Experimental results

composition, source, Knoop hardness [kgf/mm²]
"RbCl (Fm-3m, (100) face, NaCl structure, along [110])", measured, 7.4
"Y2O3 (ceramic, cubic, 25 g load, within grains, density 4.95 g/cm3)", measured, 500
"CaF2 (Fm-3m, fluorite)", measured, 160
"Mo2C ((0001) face, hexagonal, load-independent value, 400-1000 g loads, 298 K)", measured, 1360